{"formula": "Re (atomisation enthalpy at 298.15 K, 298 K)", "source": "experimental", "cohesive energy [kJ/mol]": 770}
{"formula": "Te (enthalpy of atomization at 298 K, from standard state, 298 K)", "source": "experimental", "cohesive energy [kJ/mol]": 197}
{"formula": "Ca (sublimation enthalpy to gaseous atoms)", "source": "experimental", "cohesive energy [kJ/mol]": 178}
{"formula": "Ar (solid, latent heat of sublimation at triple point, 83.81 K)", "source": "experimental", "cohesive energy [kJ/mol]": 7.8}
{"formula": "Y (atomisation enthalpy)", "source": "experimental", "cohesive energy [kJ/mol]": 421}
{"formula": "ZrC", "source": "experimental", "cohesive energy [kJ/mol]": 1530}
{"formula": "Si (298 K)", "source": "experimental", "cohesive energy [kJ/mol]": 456}
{"formula": "S (heat of atomisation)", "source": "experimental", "cohesive energy [kJ/mol]": 280}
{"formula": "Rb (heat of sublimation at 25 C, 298 K)", "source": "experimental", "cohesive energy [kJ/mol]": 88}
{"formula": "Po", "source": "experimental", "cohesive energy [kJ/mol]": 144}
{"formula": "In (enthalpy of atomization at 298 K, 298 K)", "source": "experimental", "cohesive energy [kJ/mol]": 244}
{"formula": "Pt (standard atomization enthalpy)", "source": "experimental", "cohesive energy [kJ/mol]": 565}
{"formula": "Na (standard enthalpy of atomization at 298 K, 298 K)", "source": "experimental", "cohesive energy [kJ/mol]": 108}
{"formula": "Ge (atomisation enthalpy at 298 K, 298 K)", "source": "experimental", "cohesive energy [kJ/mol]": 377}
{"formula": "MgO", "source": "experimental", "cohesive energy [kJ/mol]": 1000}
{"formula": "Pb (standard enthalpy of atomization)", "source": "experimental", "cohesive energy [kJ/mol]": 195}
{"formula": "Pb (standard atomisation enthalpy)", "source": "experimental", "cohesive energy [kJ/mol]": 196}
{"formula": "Nb (standard atomisation enthalpy at 298 K, 298 K)", "source": "experimental", "cohesive energy [kJ/mol]": 721}
{"formula": "Te (trigonal, standard enthalpy of atomisation)", "source": "experimental", "cohesive energy [kJ/mol]": 195}
{"formula": "AgCl (enthalpy of atomisation at 298.15 K, 298.15 K)", "source": "experimental", "cohesive energy [kJ/mol]": 533}
{"formula": "Tl (atomisation enthalpy at 298.15 K, 298.15 K)", "source": "experimental", "cohesive energy [kJ/mol]": 182}
{"formula": "Mg (standard sublimation enthalpy)", "source": "experimental", "cohesive energy [kJ/mol]": 146}
{"formula": "Lu (enthalpy of atomization at 298 K, 298 K)", "source": "experimental", "cohesive energy [kJ/mol]": 428}
{"formula": "Sn (enthalpy of atomization at 298 K, from standard state, 298 K)", "source": "experimental", "cohesive energy [kJ/mol]": 302}